Experimental results

According to lab measurements, Cu5Se4 (at 400 nm, athabascaite, R2, maximum for polarised light) has a reflectance of 25.1 %. In the laboratory, Au (film, at 10000 nm, evaporated) shows a reflectance of 98.4 %. According to lab measurements, VS4 (C2/c, at 400 nm, patronite, R1, minimum of anisotropic section) has a reflectance of 20.2 %. According to lab measurements, Ag (at 550 nm, polished native silver, in air) has a reflectance of 88.5 %. According to lab measurements, FeAsS (P21/c, arsenopyrite, green light, middle principal value) has a reflectance of 47.94 %. According to lab measurements, CaWO4 (at 10000 nm, scheelite, polished surface) has a reflectance of 2 %. In the laboratory, Pd4Sb3 (at 589 nm, ungavaite, R1, in air) shows a reflectance of 57.9 %. In the laboratory, Ag5SbS4 (Cmc21, at 400 nm, stephanite, R2, higher polarised reflectance) shows a reflectance of 31.8 %. According to lab measurements, MnO (at 589 nm, manganosite) has a reflectance of 13.6 %. According to lab measurements, CuS (P63/mmc, at 600 nm, covellite, maximum) has a reflectance of 19 %. According to lab measurements, Pd (film, at 1937 nm) has a reflectance of 88.5 %. According to lab measurements, PbAgSb3S6 (at 400 nm, R1, minimum polarisation) has a reflectance of 39.2 %.